Values from experiment

formula, source, ferroelectric Curie temperature [°C]
"Pb(Mg0.33333Nb0.66667)0.62Ti0.38O3 (tetragonal perovskite, on heating, tetragonal to cubic)", experimental, 177
Pb(Co0.33Nb0.67)O3, experimental, -70
BaTiO3 (4mm), experimental, 120
"K0.5Na0.5NbO3 (ceramic, tetragonal to cubic, at 100 kHz)", experimental, 425